Measured properties

CsI | measured | heat of fusion 5.64 kcal/mol
H2Te | measured | heat of fusion 1 kcal/mol
NiSi | measured | heat of fusion 10.28 kcal/mol
HCl (I) | measured | heat of fusion 0.476 kcal/mol
PF5 | measured | heat of fusion 2.8 kcal/mol
H2O (ice, at the melting point) | measured | heat of fusion 1.43 kcal/mol
RbBr | measured | heat of fusion 5.57 kcal/mol
Ca (β) | measured | heat of fusion 2.07 kcal/mol
TlNO3 | measured | heat of fusion 2.264 kcal/mol
SO3 (γ) | measured | heat of fusion 1.8 kcal/mol
SnO2 | measured | heat of fusion 11 kcal/mol
YbPb3 (Pm-3m, AuCu3 type) | measured | heat of fusion 13.08 kcal/mol